Values from experiment

As measured, Ho is found to have a work function of 3.2 eV.